Laboratory data

Task: give the experimental result for Ge (Fd-3m, diamond, acceptor, for B).
Answer: defect level above the valence band 0.011 eV

Task: give the experimental result for Si (donor, interstitial, for Fe).
Answer: defect level above the valence band 0.39 eV